Values from experiment

SiO2 (amorphous, film, deposited from TEOS at 700 C) | measured | density 2.2 g/cm³
B26P (rhombohedral) | measured | density 2.47 g/cm³
MgBr2(H2O)6 (calculated X-ray density) | measured | density 2.076 g/cm³
N4S4 (monoclinic, 291 K) | measured | density 2.24 g/cm³